compound, source, linear thermal expansion coefficient [10⁻⁶/K]
"Li2Al2Si3O10 (polycrystal, 293 to 873 K)", experimental, -1.4